Measurements on Cs (for Cs-Cs) yield a bond length of 5.25 Å.

By experiment, one obtains for CaAl4Si2O10(OH)2 (margarite, tetrahedron mean, site T2, for Si-O) a bond length of 1.633 Å.

Measurements on MnSe (α, for Mn-Se) yield a bond length of 2.718 Å.

Measurements on RbH3(SeO3)2 (P212121, I, shortest of eight Rb-O distances, for Rb-O, 298 K) yield a bond length of 2.931 Å.

Measurements on BaTiO3 (orthorhombic, shortest Ti-O distance, for Ti-O) yield a bond length of 1.9 Å.

Measurements on Mn2SiO4 (Pnma, olivine, mean over the M2 octahedron, for Mn-O) yield a bond length of 2.227 Å.

By experiment, one obtains for LiAs (P21/c, LiAs type, monoclinic, longer of two alternating chain distances, for As-As) a bond length of 2.472 Å.

Measurements on ThSiO4 (P21/c, huttonite, shortest of four Si-O bonds, for Si-O) yield a bond length of 1.58 Å.

Measurements on Mn2ZrF8(H2O)6 (average Zr-F, eight-coordinate Zr, for Zr-F) yield a bond length of 2.11 Å.

Measurements on Tm2O3 (Ia-3, Mn2O3 type, mean distance, six-coordinate metal, for Tm-O) yield a bond length of 2.25 Å.

By experiment, one obtains for UBe13 (Fm-3c, NaZn13 type, Be(I) to Be(II), 12 bonds, for Be-Be, 10 K) a bond length of 2.16 Å.

Measurements on PtBi2 (r, for Bi-Bi, 298 K) yield a bond length of 3.018 Å.

Measurements on Mg(PO2Cl2)2(POCl3)2 (P-1, Mg-O(1), O of POCl3 group, for Mg-O) yield a bond length of 2.146 Å.

By experiment, one obtains for NaCuF3 (shortest bonds of distorted octahedron, for Cu-F) a bond length of 1.88 Å.

By experiment, one obtains for K2IrCl6 (for Ir-Cl) a bond length of 2.326 Å.

Measurements on CsI (for Cs-I) yield a bond length of 3.947 Å.

By experiment, one obtains for Cu2P4O12 (C2/c, mean M-O distance, second of two six-coordinated cation sites, for Cu-O) a bond length of 2.12 Å.

By experiment, one obtains for BaIrO3 (C2/m, 9R, mean over Ir3 octahedron, refined composition BaIrO2.94, for Ir-O) a bond length of 2.02 Å.

Measurements on P (amorphous, for P-P) yield a bond length of 2.24 Å.

By experiment, one obtains for Y3Fe5O12 (Ia-3d, garnet, shorter of two Y-O distances, for Y-O) a bond length of 2.37 Å.

Measurements on CrO2 (P42/mnm, rutile, metal-metal distance along c axis, undistorted rutile, for Cr-Cr, along c) yield a bond length of 2.92 Å.

Measurements on BaAg2Ge2 (I4/mmm, ThCr2Si2 type, for Ge-Ge) yield a bond length of 2.57 Å.

Measurements on Al2BeO4 (Pnma, olivine type, T-O(1) bond, shortest in tetrahedron, for Be-O) yield a bond length of 1.568 Å.

By experiment, one obtains for LiI (for Li-I) a bond length of 3.01 Å.

Measurements on CoF3 (rhombohedral, for Co-F) yield a bond length of 1.89 Å.

Measurements on YBa2Cu3O6 (Ba-O(1) bond, for Ba-O) yield a bond length of 2.773 Å.

By experiment, one obtains for K2PbCu(NO2)6 (for N-O) a bond length of 1.26 Å.

By experiment, one obtains for FeF2 (rutile type, four of the six M-X bonds, for Fe-F) a bond length of 2.118 Å.

By experiment, one obtains for Zr2Al3 (Fdd2, orthorhombic, shortest of this pair, for Zr-Al) a bond length of 2.83 Å.

Measurements on Sr (for Sr-Sr, 298 K) yield a bond length of 4.302 Å.

Measurements on ZrSiO4 (I41/amd, zircon, shorter of two Zr-O distances, for Zr-O) yield a bond length of 2.129 Å.

By experiment, one obtains for ZnF2(Pb5(CrO4)3SiO4)2 (P-1, hemihedrite, Cr(1)-O(1), for Cr-O) a bond length of 1.65 Å.